- Ag2S (acanthite, older large-cell setting): monoclinic angle β (experimental) 124 °
- Na4GeS4: monoclinic angle β (experimental) 106 °